Laboratory data

Au by measurement -> vacancy migration energy 0.85 eV
Si (doubly negative vacancy V2-) by measurement -> vacancy migration energy 0.18 eV